Reported measurements

formula, source, Debye temperature [K]
"Mo0.8Re0.2 (Im-3m, bcc, calorimetric)", measured, 420
"Re (P63/mmc, hcp, calorimetric)", measured, 429